[experimental] W ((111) face, in-plane modulus of (111) plane, from elastic compliances): Young's modulus = 394 GPa